Experimental results

## Al7N5O3 (21R)
Measured results
unit cell: a = 3.04 Å

## Sr6Na2La2(PO4)6(OH)2 (P-3, apatite)
Measured results
unit cell: a = 9.65 Å, c = 7.17 Å

## KAl3(OH)6(SO4)2 (R3m, alunite)
Measured results
unit cell: a = 6.97 Å, c = 17.38 Å

## CoIn3 (P-4n2, CoGa3 type)
Measured results
unit cell: a = 6.83 Å, c = 7.09 Å

## Cs3(UO2)2(PO4)O2
Measured results
unit cell: a = 13.63 Å, b = 8.11 Å, c = 12.4 Å

## CdSe (P63mc, wurtzite)
Measured results
unit cell: a = 4.3 Å, c = 6.99 Å

## YNd2Fe5O12 (Ia-3d, garnet)
Measured results
unit cell: a = 12.53 Å

## LaF3 (hexagonal)
Measured results
unit cell: a = 7.18 Å, c = 7.35 Å

## Mg2Ge
Measured results
unit cell: a = 6.39 Å

## Pd (Fm-3m, fcc)
Measured results
unit cell: a = 3.88 Å

## NbC (fcc)
Measured results
unit cell: a = 4.46 Å

## LiZn (Fd-3m, B32)
Measured results
unit cell: a = 6.23 Å

## Tl0.75Pb0.25Sr2CaCu2O7
Measured results
unit cell: a = 3.8 Å, c = 12.16 Å

## KMnBP2O8(H2O)3 (hexagonal)
Measured results
unit cell: a = 9.64 Å

## CuTmPbSe3 (orthorhombic)
Measured results
unit cell: a = 10.45 Å, b = 4.04 Å, c = 13.42 Å

## TaO2 (δ, tP6)
Measured results
unit cell: a = 4.71 Å

## K(H3O)(UO2)(SiO4) (boltwoodite, twinned crystal)
Measured results
unit cell: a = 7.07 Å, b = 7.06 Å, c = 6.64 Å

## TmZn (Pm-3m, powder, CsCl type)
Measured results
unit cell: a = 3.52 Å

## NdCo9Si2 (I41/amd, polycrystal, BaCd11-derived tetragonal, along a)
Measured results
unit cell: a = 9.79 Å

## Ca10Si6O21Cl2
Measured results
unit cell: a = 18.66 Å, b = 14.11 Å, c = 18.14 Å

## Li10.35Si1.35P1.65S12 (tetragonal, 300 K)
Measured results
unit cell: a = 8.68 Å, c = 12.56 Å

## Ca9Si6O18H2(OH)8(H2O)6 (jennite, A-centred monoclinic subcell)
Measured results
unit cell: a = 9.95 Å, b = 3.64 Å, c = 21.37 Å

## UIn0.8Ni4.2 (F-43m, UNi5 type)
Measured results
unit cell: a = 6.87 Å

## Li5TiAs3 (cubic)
Measured results
unit cell: a = 6.15 Å